Reported measurements

## C (diamond, natural diamond)
Lab-measured results
thermal conductivity: 22 W/(cm K)

## C (Fd-3m, diamond, type IIa, maximum, 83 K)
Lab-measured results
thermal conductivity: 120 W/(cm K)

## Pd (fcc, 283 to 373 K)
Lab-measured results
thermal conductivity: 0.75 W/(cm K)

## Ni (90 K)
Lab-measured results
thermal conductivity: 1.7 W/(cm K)

## In (4.2 K)
Lab-measured results
thermal conductivity: 8.4 W/(cm K)

## Si (Fd-3m, diamond, 1680 K)
Lab-measured results
thermal conductivity: 0.22 W/(cm K)

## W (purity at least 99.9%, 3 K)
Lab-measured results
thermal conductivity: 43 W/(cm K)

## Nb (Im-3m, bcc, 300 K)
Lab-measured results
thermal conductivity: 0.54 W/(cm K)